Laboratory data

Researchers measured MgAl2O4 (300 K) and found that its heat capacity is 116.1 J/(mol K).

When MoSi2 (300 K) is measured, the heat capacity is 64.14 J/(mol K).

When UO2 (297 K) is measured, the heat capacity is 69 J/(mol K).

Researchers measured Be3N2 (298 K) and found that its heat capacity is 64.8 J/(mol K).

When HgO (298.15 K) is measured, the heat capacity is 44.05 J/(mol K).

When B2O3 (298 K) is measured, the heat capacity is 62.93 J/(mol K).

When CaMgSi2O6 (clinodiopside, from fit to calorimetric data, 298 K) is measured, the heat capacity is 167 J/(mol K).

When Ca10(PO4)6F2 (fluorapatite, 298 K) is measured, the heat capacity is 751.86 J/(mol K).

Researchers measured FeF2 (P42/mnm, rutile type, 298 K) and found that its heat capacity is 68.12 J/(mol K).

Researchers measured NH4VO3 (298 K) and found that its heat capacity is 129 J/(mol K).

Researchers measured Sn (288 K) and found that its heat capacity is 26.5 J/(mol K).

Researchers measured Lu (298 K) and found that its heat capacity is 26.5 J/(mol K).